Experimental results

H6TeO6 | experimental | density 3.1 g/cm³
P (red phosphorus) | experimental | density 2.35 g/cm³
CeAl4 (tetragonal) | experimental | density 4.253 g/cm³
Al2O3 (ceramic, corundum) | experimental | density 3.94 g/cm³
VB2 (P6/mmm, AlB2 type) | experimental | density 5.1 g/cm³
BaY2F8 | experimental | density 5.08 g/cm³
HgBr2 (orthorhombic) | experimental | density 6.05 g/cm³
VN (face-centred cubic) | experimental | density 6.13 g/cm³
PbTlAgAs2S5 (hatchite) | experimental | density 5.81 g/cm³
Ni0.776Fe0.224 (78.5% Ni, taken as weight percent) | experimental | density 8.6 g/cm³
TiO2 (fully dense) | experimental | density 4.23 g/cm³
(CaO)3Al2O3CaSO4(H2O)12 (pseudo-hexagonal, 293 K) | experimental | density 1.99 g/cm³